Reported measurements

composition, source, unit cell
Ag3Sb (dyscrasite), experimental, "a = 2.996 Å, b = 5.236 Å, c = 4.83 Å"
Ca2FeMoO6 (298 K), experimental, "a = 5.406 Å, b = 5.517 Å, c = 7.697 Å"
"LaMg2Ni9 (R-3m, PuNi3 type)", experimental, "a = 4.938 Å, c = 23.836 Å"
"Nb2C (Mo2C type, hexagonal)", experimental, a = 3.122 Å
Li3GaN2 (cubic), experimental, a = 9.594 Å
"NpOS (P4/nmm, PbFCl type)", experimental, "a = 3.82 Å, c = 6.64 Å"
"Ni0.631P0.009Sn0.36 (P63/mmc, Ni3Sn2 HT, InNi2 type, annealed at 850 C, composition by EPMA)", experimental, "a = 4.139 Å, c = 5.21 Å"
MgAl(SO4)2F(H2O)14 (svyazhinite), experimental, "a = 6.217 Å, b = 13.306 Å, c = 6.255 Å"
Co2Si (α (orthorhombic)), experimental, "a = 4.918 Å, b = 3.737 Å, c = 7.109 Å"
"CaAl3(PO4)(PO3OH)(OH)6 (crandallite, hexagonal axes)", experimental, c = 16.196 Å
"Np (Im-3m, bcc, high-temperature phase, above 576 C)", experimental, a = 3.52 Å
"CsCl0.7Br0.3 (Fm-3m, Fm3m (rock-salt), 833 K)", experimental, a = 7.1 Å
"Cu0.9Si0.025Ge0.075 (α, fcc)", experimental, a = 3.642 Å
"SrO2 (I4/mmm, CaC2 type)", experimental, c = 6.59 Å
Tl2Ba2CaCu2O8, experimental, a = 3.85 Å
"In1.5Li0.5Mo6Se6 (M2Mo6X6 type, hexagonal)", experimental, "a = 8.737 Å, c = 4.5 Å"